Measured properties

As measured, C (amorphous, film, amorphous carbon, sputtered at -150 V bias, 4.1 GPa residual stress) is found to have a nanoindentation hardness of 32 GPa.
Si (65 uN load, 2.5 nm depth, raised by size effect or surface film) was studied experimentally, and its nanoindentation hardness equals 17 GPa.
SiO2 (amorphous, fused silica) was studied experimentally, and its nanoindentation hardness equals 8 GPa.
As measured, Ga2O3 (C2/m, (100) face, β, average over loads) is found to have a nanoindentation hardness of 11 GPa.